Experimental results

Experiment gives K0.5Na0.5NbO3 (ceramic, hot-pressed) a static permittivity of 496. Experiment gives Ba0.94Pb0.06TiO3 (ceramic) a static permittivity of 800. Experiments find that Ag3AsS3 (proustite, constant stress, along c) has a static permittivity of 20. Experiment gives Bi24Fe2O39 (film, sputtered film on platinized silicon, annealed at or below 450 °C) a static permittivity of 113.